Measured properties

In the laboratory, YAlO3 (Ce-doped scintillator) shows a density of 5.3 g/cm³.